Laboratory data

Researchers measured SnO2 (P42/mnm, rutile, crystalline; relative to CaSnO3 at room temperature, for Sn, 77 K) and found that its isomer shift is 0.02 mm/s.
When Sn(SbF6)2 (relative to BaSnO3 source, for Sn) is measured, the isomer shift is 4.4 mm/s.